Laboratory data

CoFe (wairauite, in air, visible light, rounded) | measured | reflectance 54 %
Bi (at 7000 nm, cast) | measured | reflectance 79.5 %
Au (at 546 nm) | measured | reflectance 71.5 %
Cu3VS4 (P-43m, at 580 nm, sulvanite) | measured | reflectance 31 %
FeTe2 (Pnnm, at 400 nm, frohbergite, R2, higher of bireflectance pair) | measured | reflectance 57.1 %
Bi2Se2Te (at 580 nm, skippenite, R2, higher reflectance of anisotropic section, natural sample) | measured | reflectance 50.4 %
Fe3O4 (at 520 nm) | measured | reflectance 19 %
MnO(OH) (P21/c, at 370 nm, manganite, mean over grains, unpolarised, polished section in air) | measured | reflectance 19.3 %
Al (Fm-3m, at 1550 nm, fcc) | measured | reflectance 97 %
Au (film, at 9000 nm, electrolytically deposited) | measured | reflectance 98 %
FeS2 (Pa-3, at 620 nm, pyrite, specimen b) | measured | reflectance 54.7 %
Cu2FeSnS4 (at 546 nm, stannite, natural mineral, Ro, in the basal plane) | measured | reflectance 27.3 %
Cr (Im-3m, at 4000 nm, bcc) | measured | reflectance 88 %
Fe (at 476.8 nm) | measured | reflectance 57.6 %
CuFeSe2 (at 589 nm, eskebornite, in the basal plane) | measured | reflectance 36.2 %
Ag (film, at 2000 nm, normal incidence, mirror coating) | measured | reflectance 99.4 %
Si (at 260 nm) | measured | reflectance 71 %
Bi2Te3 (at 486 nm, tellurobismuthite) | measured | reflectance 61.5 %
FeTiO3 (R-3, at 546 nm, ilmenite, in the basal plane) | measured | reflectance 19.2 %
RhNiAs (P4/nmm, at 470 nm, zaccariniite, Cu2Sb type, R1, natural grain) | measured | reflectance 49.4 %
Au (at 546 nm, gold, native gold mineral) | measured | reflectance 71.5 %